Laboratory data

Ni0.88Se (synthesis at 1050 K, recalculated to 298.15 K, 298.15 K) | measured | formation enthalpy -69.8 kJ/mol